Reported measurements

## Ge (second acceptor level, for Zn)
Experimental results
defect level above the valence band: 0.09 eV

## CdTe (acceptor, -/2- transition, for Cd vacancy-O_Te pair)
Experimental results
defect level above the valence band: 0.19 eV

## Si (acceptor, substitutional, activation energy, for Cd)
Experimental results
defect level above the valence band: 0.5 eV

## Si (double donor +/++, interstitial, for Mn)
Experimental results
defect level above the valence band: 0.25 eV

## GaAs (acceptor, lower 5T2 level of Cr2+, Ga site, for Cr)
Experimental results
defect level above the valence band: 0.75 eV

## InAs (F-43m, zincblende, shallow acceptor, for Si)
Experimental results
defect level above the valence band: 0.02 eV

## Si (Cr-related level, for Cr)
Experimental results
defect level above the valence band: 0.3 eV

## BN (F-43m, zinc blende, acceptor, activation energy, for Be)
Experimental results
defect level above the valence band: 0.3 eV

## Si (interstitial Cr with substitutional B, for Cr-B pair)
Experimental results
defect level above the valence band: 0.29 eV

## Si (acceptor, for Zn)
Experimental results
defect level above the valence band: 0.32 eV

## CdTe (deep acceptor, doubly negative vacancy, possibly with an impurity, for Cd vacancy)
Experimental results
defect level above the valence band: 0.78 eV

## Si (deep acceptor, for Cu)
Experimental results
defect level above the valence band: 0.49 eV

## Si (acceptor, ground state, thermal activation energy, crucible-grown, compensated, for B)
Experimental results
defect level above the valence band: 0.044 eV

## Si (+/2+ charge transition, for Si vacancy)
Experimental results
defect level above the valence band: 0.13 eV

## Ge (acceptor, ionization energy, for Hg)
Experimental results
defect level above the valence band: 0.092 eV

## GaP (donor level, counted from valence band top, for O)
Experimental results
defect level above the valence band: 1.5 eV

## Si (acceptor, for Hg)
Experimental results
defect level above the valence band: 0.76 eV

## CdTe (zinc blende, acceptor, Cl on Te site, charge state -, for Cd vacancy-Cl complex)
Experimental results
defect level above the valence band: 0.12 eV

## GaAs (one of two Fe levels, for Fe)
Experimental results
defect level above the valence band: 0.52 eV

## Si (film, acceptor, approximate, sputtered epitaxial layer, for B)
Experimental results
defect level above the valence band: 0.05 eV

## ZnTe (2+/+ charge transition, for Te vacancy)
Experimental results
defect level above the valence band: 0.7 eV

## GaN (film, acceptor, n-type, attributed hole trap, apparent activation energy varies with excitation, for Ga vacancy)
Experimental results
defect level above the valence band: 0.9 eV

## Si (CiOi, +/0 transition, 3 MeV proton irradiated, for interstitial carbon-interstitial oxygen pair)
Experimental results
defect level above the valence band: 0.34 eV

## GaAs (acceptor, for Fe, 77 to 300 K)
Experimental results
defect level above the valence band: 0.52 eV